formula	refractive index (measured)
As2Se3 (amorphous, at 16700 nm, vitreous)	2.8
Mn (at 406 nm)	1.3
Si3N4 (amorphous, film, at 550 nm, reactive sputtered or ion-assisted evaporated)	2
Mg3La2(NO3)12(H2O)24 (at 656 nm, in the basal plane)	1.5
YF3 (at 2500 nm)	1.5
MgSO4(H2O) (at 589 nm, kieserite, single listed index)	1.5
CaNdAl3O7 (P-421m, at 589 nm, melilite type, in the basal plane)	1.8
C (Fd-3m, at 589 nm, diamond, approximate, given for 450-650 nm)	2.4
Be2SiO4 (R-3, at 670 nm, phenakite, relative to air, in the basal plane)	1.7
Y3Al5O12 (at 800 nm)	1.8
GaP (zincblende, 298 K)	3.2
SrTe (at 535 nm)	2.5